When Bi1.6Pb0.4Sr2Ca2Cu3O10 (ceramic, Bi-2223, onset, nominal composition, sample also contains Bi-2212) is measured, the superconducting temperature is 108 K. Researchers measured LaBa2Cu3O7 (approximate, strongly dependent on thermal treatment) and found that its superconducting temperature is 75 K.